composition, source, resistivity [μΩ cm]
Ru, measured, 7.599